{"formula": "ZnO", "source": "lab-measured", "bulk modulus [GPa]": 141.4}
{"formula": "PbF2 (Fm-3m, fluorite)", "source": "lab-measured", "bulk modulus [GPa]": 61}
{"formula": "NH3(H2O) (ammonia monohydrate I, isothermal)", "source": "lab-measured", "bulk modulus [GPa]": 8.9}
{"formula": "SiO2 (P42/mnm, stishovite, isothermal, fitted together with K' = 5.7, 298 K)", "source": "lab-measured", "bulk modulus [GPa]": 335}
{"formula": "MgAl2O4 (cubic)", "source": "lab-measured", "bulk modulus [GPa]": 197.9}
{"formula": "MgAl2O4 (Fd-3m, spinel)", "source": "lab-measured", "bulk modulus [GPa]": 198}
{"formula": "LiH (polycrystal, isothermal, 6Li isotope, Murnaghan fit, 298 K)", "source": "lab-measured", "bulk modulus [GPa]": 33.8}
{"formula": "Ni (polycrystal, annealed, commercial purity)", "source": "lab-measured", "bulk modulus [GPa]": 176}
{"formula": "Pb0.2832Tl0.7168 (100 K)", "source": "lab-measured", "bulk modulus [GPa]": 40}
{"formula": "Cu (298 K)", "source": "lab-measured", "bulk modulus [GPa]": 139.7}
{"formula": "Ni", "source": "lab-measured", "bulk modulus [GPa]": 187}
{"formula": "Be (P63/mmc, hcp, self-consistent average of single-crystal elastic constants, 298 K)", "source": "lab-measured", "bulk modulus [GPa]": 114.4}